As measured, MgSO4(H2O)7 (epsomite) is found to have a unit cell of a = 11.86 Å, b = 11.99 Å, c = 6.85 Å.